compound & method & bond length [Å] \\
\hline
Mg2Si (antifluorite, for Mg-Si) & experiment & 2.7 \\
AsOCl3 (axial, dimer in solid, for As-Cl) & experiment & 2.2 \\
Ni2Al3 (P-3m1, hexagonal, for Ni-Al) & experiment & 2.4 \\
P4S3 (Pnma, shortest of three P-P bonds in basal triangle, for P-P) & experiment & 2.2 \\